Na0.8Sr0.2Nb0.8Ti0.2O3 (ceramic) by measurement -> breakdown field 323 kV/cm